For Pd2Si, the band gap is zero. Bi2Pd has a band gap of 0 eV. It is a metal.